Researchers measured NbSi2 (P6222, at 590.4 nm, C40, along c) and found that its extinction coefficient is 2.83.
Researchers measured Au (at 550 nm, fcc) and found that its extinction coefficient is 2.324.
Researchers measured InSb (at 413.3 nm) and found that its extinction coefficient is 1.994.
Researchers measured Ir (at 1000 nm) and found that its extinction coefficient is 6.2.
When Cr (at 1880 nm, 298 K) is measured, the extinction coefficient is 5.95.
Researchers measured NbSi2 (P6222, at 206.6 nm, C40, in the basal plane) and found that its extinction coefficient is 3.2.
Researchers measured Fe2O3 (at 525 nm, α) and found that its extinction coefficient is 0.83.
Researchers measured Cr (at 600 nm, 298 K) and found that its extinction coefficient is 3.3.
Researchers measured Cu (at 1064 nm) and found that its extinction coefficient is 7.44.
When Pt (at 1000 nm) is measured, the extinction coefficient is 5.8.
When SiO (amorphous, at 14000 nm) is measured, the extinction coefficient is 0.3.
When SiO2 (amorphous, at 10600 nm, 298 K) is measured, the extinction coefficient is 0.09.
Researchers measured Au (film, at 135 nm, evaporated) and found that its extinction coefficient is 1.048.
When Sb (film, at 1000 nm, evaporated) is measured, the extinction coefficient is 4.1.
When Ni (film, at 560 nm, approximate) is measured, the extinction coefficient is 3.33.
Researchers measured Sb (at 589 nm, bulk metal) and found that its extinction coefficient is 4.51.
Researchers measured Ge2Sb2Te5 (amorphous, film, at 780 nm, 298 K) and found that its extinction coefficient is 1.1.
Researchers measured Sb2S3 (at 589 nm, stibnite, orange light, near D line, along a) and found that its extinction coefficient is 0.817.
When Ge4SbTe5 (Fm-3m, film, at 650 nm, rock salt) is measured, the extinction coefficient is 3.9.
When Ag (at 589.29 nm) is measured, the extinction coefficient is 3.6513.
Researchers measured GaAs (at 413.3 nm) and found that its extinction coefficient is 1.948.
Researchers measured Cu (at 600 nm, bulk sample) and found that its extinction coefficient is 3.2867.
When BaF2 (film, at 10600 nm) is measured, the extinction coefficient is 0.0005.
When GaP (at 193 nm, 298 K) is measured, the extinction coefficient is 1.9.
Researchers measured VO2 (film, at 633 nm, tetragonal rutile-like, metallic phase, above 340 K transition) and found that its extinction coefficient is 0.6.
Researchers measured Fe (α, visible light) and found that its extinction coefficient is 3.2.
When GaAs (at 619.9 nm, pseudo-optical function, no overlayer correction) is measured, the extinction coefficient is 0.211.
Researchers measured As2Se3 (at 565 nm, along a) and found that its extinction coefficient is 0.3.
When Cr (at 361 nm) is measured, the extinction coefficient is 3.21.
Researchers measured Ge2Sb2.5Te5 (amorphous, film, at 830 nm) and found that its extinction coefficient is 1.4.
Researchers measured Cr (film, at 397 nm) and found that its extinction coefficient is 2.83.
When TiO2 (at 193 nm, 298 K) is measured, the extinction coefficient is 1.7.